Values from experiment

[measured] CdSe (n-type): band gap = 1.7 eV